| composition | saturation magnetisation [T], experimental |
|---|---|
| Y2CaFe4GeO12 (film, garnet, LPE film on (111) GGG) | 0.0184 |
| Ba2Zn2Fe12O22 (Y-type planar hexaferrite, 298 K) | 0.285 |
| Fe77Co9B8C6 (amorphous) | 1.8 |
| Y2.75Sm0.25Ga1.1Fe3.9O12 (Ia-3d, garnet) | 0.0178 |
| SmFe11Ti (ThMn12 type) | 1.14 |
| Fe (298 K) | 2.149 |
| Co3Pt (hexagonal) | 1.4 |
| Mg0.75Zn0.1Mn0.45Fe1.7O4 (ceramic, saturation induction Bs of sintered core) | 0.225 |
| Ni (fcc, 293 K) | 0.616 |
| BaNiFe17O27 (P63/mmc, W-type, 293 K) | 0.345 |
| Fe2O3 (maghemite, 273 K) | 0.446 |
| Y2Fe17 (P63/mmc, Th2Ni17 type, 298 K) | 0.84 |
| GdCo5 (P6/mmm, CaCu5 type) | 0.363 |
| Mg0.76Mn0.54Fe1.7O4 (195 K) | 0.398 |
| MnFe2O4 (spinel, 293 K) | 0.48 |
| Fe2O3 (maghemite) | 0.54 |
| CrTe (Fm-3m, film, rock salt, approximate, 50 nm film on MgO(111), along [111], 300 K) | 0.0151 |
| Fe0.66Co0.34 (saturation induction, 35 wt% Co) | 2.45 |
| Ni2MnSn (full Heusler, approximate value) | 0.754 |
| Ni0.6Cu0.4Fe1.9Mn0.02O4 (ceramic, quenched from 1150 C, bulk density 5.35 g/cm3, not porosity corrected, 298 K) | 0.285 |
| Fe (along [100], 286.41 K) | 2.158 |
| CrBr3 (BiI3 type) | 0.339 |
| SrFe12O19 (hexagonal) | 0.465 |
| Ni | 0.643 |